Experimental results

When YFe6Sn6 (orthorhombic, Fe sublattice) is measured, the magnetic order is antiferromagnetic.
Researchers measured Fe2O3 (α, canted, weak ferromagnet when spins lie normal to c) and found that its magnetic order is antiferromagnetic.
When Fe80P12.5C7.5 (amorphous) is measured, the magnetic order is ferromagnetic.
Researchers measured Fe1.22Sb (P63/mmc, Ni2In type) and found that its magnetic order is ferrimagnetic.